Values from experiment

| composition | static permittivity, lab-measured |
|---|---|
| SiO2 (α-quartz, constant stress, along a) | 4.5 |
| CoO (at 100 Hz to 10 GHz, 298 K) | 12.9 |